formula & method & reflectance [%] \\
\hline
Au (film, at 2000 nm, applied by dusting) & experiment & 96.5 \\
Pd (at 2000 nm, smooth surface, 1628 K) & experiment & 68 \\
Sb2S3 (at 546 nm, stibnite, along a) & experiment & 42.2 \\
Rh (film, at 10000 nm) & experiment & 97.6 \\
Ni3S4 (polydymite, visible light) & experiment & 46 \\
Rh (film, at 400 nm, evaporated on glass, 293 K) & experiment & 75 \\
SiC (at 8000 nm, polished surface) & experiment & 12 \\
TlBr (at 83000 nm, residual-ray band) & experiment & 8.2 \\